InSb | experimental | zone-centre LO phonon 190.8 cm⁻¹
SiC (P63mc, α, wurtzite, A1) | experimental | zone-centre LO phonon 964 cm⁻¹
CdS0.54Se0.46 (lower of two modes, polarization not determined) | experimental | zone-centre LO phonon 200.6 cm⁻¹
GaN (F-43m, zincblende) | experimental | zone-centre LO phonon 742 cm⁻¹
GaAs (298 K) | experimental | zone-centre LO phonon 291.8 cm⁻¹
InAs | experimental | zone-centre LO phonon 240.2 cm⁻¹
CdSe (P63mc, wurtzite, E1, in the basal plane, 298 K) | experimental | zone-centre LO phonon 210 cm⁻¹
ZnO (P63mc, film, wurtzite, A1, single-layer nanocrystalline film) | experimental | zone-centre LO phonon 576.04 cm⁻¹
CdS | experimental | zone-centre LO phonon 305 cm⁻¹
NaI (110 K) | experimental | zone-centre LO phonon 167 cm⁻¹
GaAs (semi-insulating, average of two reflectance measurements, 298 K) | experimental | zone-centre LO phonon 292.1 cm⁻¹
EuTe (1.8 K) | experimental | zone-centre LO phonon 145 cm⁻¹
CuBr (F-43m, zincblende) | experimental | zone-centre LO phonon 161 cm⁻¹
CdS0.54Se0.46 (E1, upper of two modes, in the basal plane) | experimental | zone-centre LO phonon 293.6 cm⁻¹
GaAs (zincblende) | experimental | zone-centre LO phonon 292 cm⁻¹
NaCl (Fm-3m, NaCl structure) | experimental | zone-centre LO phonon 270 cm⁻¹
ZnS (P63mc, wurtzite, E1) | experimental | zone-centre LO phonon 351 cm⁻¹
GaN (P63mc, wurtzite, A1, 300 K) | experimental | zone-centre LO phonon 734.2 cm⁻¹
TlBr (low-temperature value where available) | experimental | zone-centre LO phonon 116 cm⁻¹
ZnSe | experimental | zone-centre LO phonon 253 cm⁻¹
AgCl | experimental | zone-centre LO phonon 196 cm⁻¹
PbF2 (film, fluorite, film on Al) | experimental | zone-centre LO phonon 340 cm⁻¹
KBr (Fm-3m, NaCl type) | experimental | zone-centre LO phonon 165 cm⁻¹
LiF (derived from TO frequency and measured dielectric constants) | experimental | zone-centre LO phonon 637.1 cm⁻¹
ZnO (film, A1, film on NiSi/Si, annealed at 400 C, 298 K) | experimental | zone-centre LO phonon 578.9 cm⁻¹
AlP (F-43m, zincblende) | experimental | zone-centre LO phonon 500 cm⁻¹
ZnS | experimental | zone-centre LO phonon 347 cm⁻¹
PbS (300 K) | experimental | zone-centre LO phonon 204.8 cm⁻¹
AgCl | experimental | zone-centre LO phonon 181 cm⁻¹
CoO (Fm-3m, NaCl structure) | experimental | zone-centre LO phonon 542 cm⁻¹
SrF2 (Fm-3m, fluorite, 298 K) | experimental | zone-centre LO phonon 395 cm⁻¹
LiF (Fm-3m, NaCl structure, 300 K) | experimental | zone-centre LO phonon 657 cm⁻¹